composition, source, activation energy of diffusion [kcal/mol]
"SiO2 (amorphous, fused silica, molecular diffusion, simple Arrhenius fit, for He)", experimental, 6.1
"Ru0.05W0.95 (α, interdiffusion, from highest temperatures, for Ru, 1573 to 2298 K)", experimental, 93.5